When FeSbS (gudmundite) is measured, the unit cell is a = 10 Å, b = 5.93 Å, c = 6.73 Å.

When CaCO3 (R-3c, calcite) is measured, the unit cell is a = 4.99 Å, c = 17 Å.

When Co2VGa (298 K) is measured, the unit cell is a = 5.786 Å.

Researchers measured Sn2P2S6 (monoclinic, second modification) and found that its unit cell is c = 11.525 Å.

When ThO2 (face-centred cubic) is measured, the unit cell is a = 5.592 Å.

Researchers measured HfRh3 (Pm-3m, Cu3Au type) and found that its unit cell is a = 3.912 Å.

Researchers measured Li2Sr4B12O23 and found that its unit cell is a = 6.466 Å, b = 8.488 Å, c = 15.334 Å.

When Fe3Al (Fm-3m, BiF3 type) is measured, the unit cell is a = 5.792 Å.

When Cs2FeF5 is measured, the unit cell is a = 7.84 Å, b = 5.95 Å, c = 12.57 Å.

When ScO(OH) (γ, boehmite type) is measured, the unit cell is b = 13.042 Å.

When YGaO3 (P63cm, high-temperature hexagonal, LuMnO3 type, quenched from 1950 C) is measured, the unit cell is a = 6.065 Å, c = 11.615 Å.

When Ca5(AsO3OH)2(AsO4)2(H2O)9 (ferrarisite) is measured, the unit cell is a = 8.294 Å, b = 6.722 Å, c = 11.198 Å.

Researchers measured ZrFe2 (P63/mmc, C36) and found that its unit cell is a = 4.96 Å, c = 16.15 Å.

When EuB6 (Pm-3m, CaB6 type) is measured, the unit cell is a = 4.187 Å.

When CaHPO4 (triclinic) is measured, the unit cell is a = 6.91 Å, b = 6.66 Å, c = 7.02 Å.

Researchers measured Co2FeSi (Heusler) and found that its unit cell is a = 5.64 Å.